Researchers measured NH4NO3 (III, orthorhombic, form stable 32-84 C, Pbnm setting) and found that its unit cell is a = 7.18 Å, b = 7.71 Å, c = 5.83 Å. When Ti0.9Os0.1 (Im-3m, bcc) is measured, the unit cell is a = 3.24 Å.